Measured properties

According to lab measurements, AlN (ceramic, 273 to 723 K) has a linear thermal expansion coefficient of 5.1 10⁻⁶/K.
According to lab measurements, YBa2Cu3O7 (oxygen content 7-δ, varies on heating; mean spans phase transition, 303 to 1173 K) has a linear thermal expansion coefficient of 16.9 10⁻⁶/K.